Q: What magnetic anisotropy constant has been measured for Sm1.2Lu1.8Fe5O12 (Ia-3d, garnet, growth-induced uniaxial Ku)?
A: 0.03 MJ/m³.